## La1.85Sr0.15CuO4 (approximate composition)
Measured results
superconducting temperature: 35 K

## YBa2Cu3O7 (approximate; nominal O7-delta)
Measured results
superconducting temperature: 92 K

## EuBa2Cu3O7 (Eu-123)
Measured results
superconducting temperature: 95 K

## NbB (Bf)
Measured results
superconducting temperature: 8.25 K

## AuGa2 (Fm-3m, fluorite)
Measured results
superconducting temperature: 1.14 K

## B4HoIr4 (B4CeCo4 type)
Measured results
superconducting temperature: 2 K

## CuBa2Ca4Cu5O12 (Cu-1245)
Measured results
superconducting temperature: 98 K

## YBa2Cu3O6.87 (ceramic, onset, unshocked and laser-shocked samples alike)
Measured results
superconducting temperature: 92 K

## PdTe1.08 (P63/mmc, NiAs type)
Measured results
superconducting temperature: 1.88 K

## CoU6 (I4/mcm, D2_c)
Measured results
superconducting temperature: 2.29 K

## DyBa2Cu3O7 (onset; nominal O7)
Measured results
superconducting temperature: 93 K

## La2Sb
Measured results
superconducting temperature: 5.3 K

## Rb3C60 (optimum Tc)
Measured results
superconducting temperature: 29.6 K

## Yb0.7Ca0.3(Ba0.8Sr0.2)2Cu3O6.1 (ceramic, tetragonal 1-2-3 type, oxygen-reduced)
Measured results
superconducting temperature: 50 K

## DyBa2Cu3O7
Measured results
superconducting temperature: 93 K

## Ir3Th7
Measured results
superconducting temperature: 1.52 K

## V3Sb0.6Al0.4 (Pm-3n, A15)
Measured results
superconducting temperature: 7 K

## La80Au20 (amorphous, rapidly quenched metallic glass)
Measured results
superconducting temperature: 3.6 K

## Yb2.75C60 (noncubic)
Measured results
superconducting temperature: 6 K

## UPt3
Measured results
superconducting temperature: 0.43 K

## IrOs3
Measured results
superconducting temperature: 0.3 K

## La1.85Sr0.15CuO4 (bulk, highest value, oxygen content sensitive)
Measured results
superconducting temperature: 40 K

## CoHf2 (cubic)
Measured results
superconducting temperature: 0.5 K

## Ti0.9785Fe0.0215 (α^m (martensite), quenched from 1000 C)
Measured results
superconducting temperature: 3 K